Experiments find that Li3N (298 K) has a formation enthalpy of -164.93 kJ/mol.

Experiment gives DyCl3 a formation enthalpy of -976.2 kJ/mol.

Experiment gives Ta2O5 (orthorhombic, 298 K) a formation enthalpy of -2046.4 kJ/mol.

Experiments find that RbCl (298 K) has a formation enthalpy of -439 kJ/mol.

Experiment gives NaBF4 (orthorhombic, 298 K) a formation enthalpy of -1844.7 kJ/mol.

Experiment gives Hg2(NO3)2(H2O)2 (monoclinic) a formation enthalpy of -865.6 kJ/mol.

Experiments find that PbWO4 (298 K) has a formation enthalpy of -1122 kJ/mol.

Experiments find that MgF2 (P42/mnm, sellaite, 298 K) has a formation enthalpy of -1124.2 kJ/mol.

Experiments find that EuBr2 (P4/n, tetragonal, 298.15 K) has a formation enthalpy of -719.6 kJ/mol.

Experiments find that FeS2 (298 K) has a formation enthalpy of -163 kJ/mol.

Experiments find that ZrH2 (298 K) has a formation enthalpy of -165 kJ/mol.

Experiments find that Li0.55UO3 (γ, 298.15 K) has a formation enthalpy of -1394.5 kJ/mol.

Experiment gives MgZn a formation enthalpy of -17.6 kJ/mol.

Experiment gives Al2O3 (alpha, 298.15 K) a formation enthalpy of -1675.7 kJ/mol.

Experiment gives ThC2 (monoclinic) a formation enthalpy of -125 kJ/mol.

Experiment gives Ba3N2 (298.15 K) a formation enthalpy of -363.2 kJ/mol.

Experiment gives WO2 (monoclinic) a formation enthalpy of -590 kJ/mol.

Experiments find that BaCO3 (Pnma, witherite, 298 K) has a formation enthalpy of -1219.6 kJ/mol.

Experiments find that TaC (fcc, 298 K) has a formation enthalpy of -150.7 kJ/mol.

Experiment gives Na2SeO4(H2O)10 (298.15 K) a formation enthalpy of -4013.6 kJ/mol.

Experiments find that Na2Te (II) has a formation enthalpy of -351.5 kJ/mol.

Experiment gives Pt2I6 a formation enthalpy of -168 kJ/mol.

Experiment gives Ag2CdSnS4 (298 K) a formation enthalpy of -383.3 kJ/mol.

Experiments find that CrO3 (298 K) has a formation enthalpy of -606.7 kJ/mol.